| compound | magnetic anisotropy constant [MJ/m³], measured |
|---|---|
| Co0.0755Mg0.75Mn0.53Fe1.71O4.0355 (Fd-3m, spinel, K1, 293 K) | -0.0007 |